## GaAs (second (lower) donor level of double donor, for As antisite (As on Ga site))
Experimental results
defect level above the valence band: 0.52 eV

## Ge (acceptor, deep level, for Cu)
Experimental results
defect level above the valence band: 0.53 eV

## Ge (acceptor, for Ni)
Experimental results
defect level above the valence band: 0.2 eV

## InSb (double acceptor, deeper level, for Au)
Experimental results
defect level above the valence band: 0.066 eV

## GaAs (acceptor, Cu_A level, for Cu)
Experimental results
defect level above the valence band: 0.15 eV

## ZnS (doubly charged V_Zn2-, acceptor, for Zn vacancy)
Experimental results
defect level above the valence band: 1.1 eV

## Si (first donor, (0/+), for vacancy-Sn pair)
Experimental results
defect level above the valence band: 0.32 eV

## Si (amorphous, donor, +/0 transition, approximate centre of broad defect band, from mobility edge, for dangling bond)
Experimental results
defect level above the valence band: 0.6 eV

## Si (p-type, electron-irradiated at low temperature, for interstitial-boron complex (unstable))
Experimental results
defect level above the valence band: 0.525 eV

## GaAs (acceptor, second ionization, Ga on As site, Ga-rich melt-grown, approximate, for Ga antisite)
Experimental results
defect level above the valence band: 0.2 eV

## InSb (double acceptor, shallower level, for Ag)
Experimental results
defect level above the valence band: 0.022 eV

## Si (interstitial Ti, dilute limit, for Ti)
Experimental results
defect level above the valence band: 0.29 eV

## SiC (R3m, 15R, acceptor, optical ionisation, for B)
Experimental results
defect level above the valence band: 0.73 eV

## Si (acceptor, substitutional, for In)
Experimental results
defect level above the valence band: 0.155 eV

## SiC (4H, HK0 centre, in thermally oxidised material, for carbon di-interstitial)
Experimental results
defect level above the valence band: 0.78 eV

## GaN (N site, approximate, for As)
Experimental results
defect level above the valence band: 0.54 eV

## SiC (acceptor, heavily doped, Na-Nd about 1e19 cm-3, for Al)
Experimental results
defect level above the valence band: 0.1 eV

## Si (donor, interstitial site, for interstitial Fe)
Experimental results
defect level above the valence band: 0.39 eV

## Si (donor, for boron interstitial-carbon substitutional complex (BiCs))
Experimental results
defect level above the valence band: 0.26 eV

## GaAs (F-43m, zincblende, acceptor, for Li)
Experimental results
defect level above the valence band: 0.143 eV

## Si (p-type, electron-irradiated at low temperature, for interstitial-oxygen complex)
Experimental results
defect level above the valence band: 0.29 eV

## GaN (C on N site, for C)
Experimental results
defect level above the valence band: 0.916 eV

## Si (donor, metastable configuration, for Fe-Al pair)
Experimental results
defect level above the valence band: 0.13 eV

## GaAs (from surface Fermi-level pinning position, for As antisite)
Experimental results
defect level above the valence band: 0.75 eV

## ZnTe (acceptor, Cr2+ to Cr1+, optical ionization energy including lattice relaxation, for Cr)
Experimental results
defect level above the valence band: 1.46 eV

## InP (deep acceptor, Fe3+/Fe2+, for Fe)
Experimental results
defect level above the valence band: 0.785 eV

## GaAs (single acceptor, (-/0) transition, Cu on Ga site with interstitial Li, for Cu-Li complex)
Experimental results
defect level above the valence band: 0.11 eV

## Ge (acceptor, second ionization level (E2), for Fe)
Experimental results
defect level above the valence band: 0.47 eV

## GaAs (acceptor, second Fe-related level besides the one at 0.52 eV, for Fe)
Experimental results
defect level above the valence band: 0.37 eV

## Si (for Cu)
Experimental results
defect level above the valence band: 0.4 eV

## Si (acceptor, approximate, for In)
Experimental results
defect level above the valence band: 0.16 eV

## GaAs (film, n-type epitaxial layer, for Cr, 300 K)
Experimental results
defect level above the valence band: 0.78 eV